Measured properties

## LaB6
Lab-measured results
work function: 2.6 eV

## Re
Lab-measured results
work function: 4.7 eV

## Pt (film, evaporated on cleaved Si in ultrahigh vacuum)
Lab-measured results
work function: 5.3 eV

## Ni ((100) face, fcc)
Lab-measured results
work function: 5.2 eV